formula, source, density [g/cm³]
"BiMg(VO4)O (P21/c, powder, calculated from X-ray cell)", experimental, 5.455
"InSb (F-43m, zinc blende, 300 K)", experimental, 5.7768
Au5Al2 (orthorhombic), experimental, 14.9
Pm2O3 (cubic), experimental, 6.765
"FeCl3 (R-3, molysite)", experimental, 2.904
"AmI3 (Cmcm, PuBr3 type)", experimental, 6.95
"Os (P63/mmc, hcp (A3))", experimental, 22.69
"Fe3C (Pnma, cementite, X-ray density)", experimental, 7.675
"CoSO4 (Pnma, powder, high-temperature orthorhombic, 298 K)", experimental, 3.77
"YAlO3 (orthorhombic, Nd-doped, 2e20 cm-3)", experimental, 5.35
CdTe (given as specific gravity), experimental, 5.854
Fe, experimental, 7.79
"Na2MgAlF7 (weberite, calculated from X-ray cell)", experimental, 2.97
"NbC0.884 (Fm-3m, NaCl type)", experimental, 7.56
K3Ir(NO2)6 (Fm-3m), experimental, 3.297
EuBa2NbO6 (Fm-3m), experimental, 6.75